NbO is a metallic conductor, and has no band gap. Tm₂O₃ is characterized by a band gap of about 5.4 eV.